Laboratory data

By experiment, one obtains for Er0.187Ho0.813Rh4B4 (polycrystal) a longitudinal speed of sound of 5.9 km/s.
Measurements on Mg0.8Fe0.2SiO3 (bronzite, along [010]) yield a longitudinal speed of sound of 6.918 km/s.
By experiment, one obtains for ZnO (298 K) a longitudinal speed of sound of 6 km/s.
Measurements on LiBr (Fm-3m, rock salt, Hill average of single-crystal elastic constants, 295 K) yield a longitudinal speed of sound of 3.624 km/s.
By experiment, one obtains for Er0.9Pr0.1Ba2Cu3O6.9 (ceramic, 123, corrected for porosity, 10 MHz, 80 K) a longitudinal speed of sound of 4.6 km/s.
By experiment, one obtains for TiO2 (along [11-20]) a longitudinal speed of sound of 7.86 km/s.
Measurements on Mg1.8Fe0.2SiO4 (olivine, isotropic average, from elastic constants, 600 K) yield a longitudinal speed of sound of 8.19 km/s.
Measurements on AgI (298 K) yield a longitudinal speed of sound of 2.29 km/s.
By experiment, one obtains for Mn1.62Fe1.38Al2Si3O12 (Ia-3d, garnet, along [110]) a longitudinal speed of sound of 8.475 km/s.
By experiment, one obtains for SiO2 (polycrystal, α-quartz) a longitudinal speed of sound of 6.2 km/s.
Measurements on HIO3 (α, 298 K) yield a longitudinal speed of sound of 3.08 km/s.
By experiment, one obtains for SiC (ceramic, sintered, 1673 K) a longitudinal speed of sound of 11.47 km/s.